Values from experiment

| composition | electron mobility [cm²/(V s)], experimental |
|---|---|
| Si (very pure material, drift, 300 K) | 1350 |
| SiC (F-43m, 3C, doping 1e16 cm-3, 298 K) | 750 |